LaFe4P12 is a metal (Eg = 0 eV).

For LaFeSiH, the forbidden gap is zero.